Reported measurements

## Ir (at 563.5 nm)
Lab-measured results
reflectance: 69.5 %

## W (at 4000 nm)
Lab-measured results
reflectance: 93 %

## Zn (at 668 nm, computed from measured optical constants)
Lab-measured results
reflectance: 73 %

## Cr1.5Fe0.2 (Pm-3m, at 700 nm, ferchromide)
Lab-measured results
reflectance: 63.2 %

## GaSb (at 826.6 nm, calculated from measured dielectric function)
Lab-measured results
reflectance: 39.8 %

## ZnS (P63mc, at 624 nm, wurtzite, natural mineral, very low iron)
Lab-measured results
reflectance: 15.6 %

## CaSO4(H2O)2 (at 23000 nm, gypsum, residual-ray band)
Lab-measured results
reflectance: 13.2 %

## FeS2 (Pa-3, at 470 nm, pyrite)
Lab-measured results
reflectance: 46 %